HfMo2 (Fd-3m, MgCu2 type) by measurement -> unit cell a = 7.562 Å
FeAsS (arsenopyrite, natural crystal, slightly As-rich) by measurement -> unit cell c = 5.733 Å